When HgTe (film, with CdTe, 5 K) is measured, the size of the valence band offset is 580 meV.